Values from experiment

InP (F-43m, zinc-blende, heavy holes) was studied experimentally, and its hole mass equals 0.45 m_e.
As measured, PbTe (band edge, transverse, 4 K) is found to have a hole mass of 0.022 m_e.